Reported measurements

## H2SeO4(H2O) (given as specific gravity)
Measured results
density: 2.627 g/cm³

## GdCl3(H2O)6
Measured results
density: 2.478 g/cm³